In(OH)3 (3d5/2, for In) | measured | core-level binding energy 445.8 eV
Sn (4d, for Sn) | measured | core-level binding energy 24 eV
Ga (3s, for Ga) | measured | core-level binding energy 158 eV
NdAsO4 (3d5/2, relative to vacuum level, for Nd) | measured | core-level binding energy 990 eV